Experimental results

Al2O3 (α, acoustic velocity for backward Brillouin scattering) by measurement -> longitudinal speed of sound 11.15 km/s
NH4H2PO4 (tetragonal, along c, 293 K) by measurement -> longitudinal speed of sound 4.35 km/s
Nb3Sn (24.5 at.% Sn, along [110], 300 K) by measurement -> longitudinal speed of sound 5.022 km/s
CsI (along [100], 293 K) by measurement -> longitudinal speed of sound 2.33 km/s
CaO (Fm-3m, polycrystal, rock salt) by measurement -> longitudinal speed of sound 8.15 km/s
Sr(NO3)2 (Hill average of single-crystal elastic constants, 298 K) by measurement -> longitudinal speed of sound 4.04 km/s
NaCl (Fm-3m, halite, average for zero-porosity isotropic aggregate) by measurement -> longitudinal speed of sound 4.5 km/s
Mo by measurement -> longitudinal speed of sound 6.649 km/s
B4C (ceramic, hot pressed, 99.5% dense) by measurement -> longitudinal speed of sound 13.49 km/s
Al2O3 (sample density 3.86 g/cm3) by measurement -> longitudinal speed of sound 10.52 km/s
Hf (298 K) by measurement -> longitudinal speed of sound 3.67 km/s
Mg0.85Fe0.15SiO3 (pyroxene) by measurement -> longitudinal speed of sound 7.85 km/s
LiIO3 (hexagonal, class 6, along [001]) by measurement -> longitudinal speed of sound 4.13 km/s
NaCl (Fm-3m, rock salt, Hill average from single-crystal constants, 300 K) by measurement -> longitudinal speed of sound 4.496 km/s
MnGeO3 (R-3, polycrystal, ilmenite structure) by measurement -> longitudinal speed of sound 6.96 km/s
FeAl2O4 (Fd-3m, spinel, along [110]) by measurement -> longitudinal speed of sound 9.143 km/s
SiC by measurement -> longitudinal speed of sound 13.06 km/s
Na0.42Ca0.58Al1.58Si2.42O8 (plagioclase, along [001]) by measurement -> longitudinal speed of sound 7.53 km/s
Co2SiO4 (isotropic average from elastic moduli, 300 K) by measurement -> longitudinal speed of sound 7 km/s
Ti (polycrystal, 293 K) by measurement -> longitudinal speed of sound 6.33 km/s
PbMoO4 (along [100]) by measurement -> longitudinal speed of sound 3.98 km/s
CaMgSi2O6 (diopside, along [110]) by measurement -> longitudinal speed of sound 7.98 km/s
NaCl (cubic, along [111], 298 K) by measurement -> longitudinal speed of sound 4.45 km/s
Mg0.8Fe0.2SiO3 (bronzite, along [100]) by measurement -> longitudinal speed of sound 8.254 km/s
Ti (commercially pure) by measurement -> longitudinal speed of sound 6.1 km/s
KI (along [101]) by measurement -> longitudinal speed of sound 2.508 km/s
CoO (Fm-3m, rock salt, Hill average from single-crystal constants, 300 K) by measurement -> longitudinal speed of sound 6.612 km/s
Fe by measurement -> longitudinal speed of sound 5.952 km/s
Ge (along [100]) by measurement -> longitudinal speed of sound 4.94 km/s
Al2O3 (ceramic, density 3.90 g/cm3, 298 K) by measurement -> longitudinal speed of sound 10.8 km/s
PbI2 (P-3m1, CdI2 type, Hill average of single-crystal elastic constants, 298 K) by measurement -> longitudinal speed of sound 1.975 km/s
K2CuF4 (tetragonal, Hill average of measured single-crystal constants, 298 K) by measurement -> longitudinal speed of sound 4.42 km/s